[measured] (PbMg0.3333Nb0.6667O3)0.67(PbTiO3)0.33 (poled, small signal): piezoelectric coefficient d33 = 2820 pC/N
[measured] PbZr0.4Ti0.6O3 (film, effective, substrate-clamped, zero DC field, epitaxial film on SrTiO3 (100), along c): piezoelectric coefficient d33 = 44.2 pC/N
[measured] Ba0.945Ca0.055Sn0.09Ti0.91O3 (ceramic, R-O-T phase boundary): piezoelectric coefficient d33 = 630 pC/N
[measured] (Pb0.94Sr0.06)(Ti0.47Zr0.53)O3 (ceramic, poled): piezoelectric coefficient d33 = 289 pC/N
[measured] PbZr0.62Ti0.38O3 (ceramic, sintered in air, poled at 4 MV/m): piezoelectric coefficient d33 = 26 pC/N
[measured] BaTiO3 (ceramic, poled ceramic): piezoelectric coefficient d33 = 107 pC/N
[measured] Bi4Ti2.98V0.02O12 (ceramic, bismuth layer-structured, m=3, poled, non-oriented ceramic, 298 K): piezoelectric coefficient d33 = 26 pC/N
[measured] Na0.47K0.47Li0.06Nb0.94Ta0.06O3 (ceramic): piezoelectric coefficient d33 = 200 pC/N
[measured] Bi3.25La0.75Ti2.97V0.03O12 (ceramic, Aurivillius, textured 83%, RTGG): piezoelectric coefficient d33 = 33 pC/N
[measured] BaTiO3 (tetragonal, multidomain, [111] poled, electric field after high uniaxial stress, along [111]): piezoelectric coefficient d33 = 230 pC/N
[measured] AgGaGe4Se10: piezoelectric coefficient d33 = 18 pC/N
[measured] Pb0.988(Ti0.48Zr0.52)0.976Nb0.024O3 (ceramic, perovskite, tetragonal, poled): piezoelectric coefficient d33 = 374 pC/N
[measured] GaN (P63mc, film, wurtzite, converse effect, polycrystalline c-axis film rigidly mounted on (100)Si, clamped by substrate, along c): piezoelectric coefficient d33 = 2 pC/N
[measured] Sc0.43Al0.57N (film, dual-target co-sputtered): piezoelectric coefficient d33 = 27.6 pC/N
[measured] K0.475Na0.475Li0.05Nb0.95Ta0.05O3 (ceramic, perovskite, 298 K): piezoelectric coefficient d33 = 195 pC/N
[measured] LiNbO3 (trigonal (3m)): piezoelectric coefficient d33 = 6 pC/N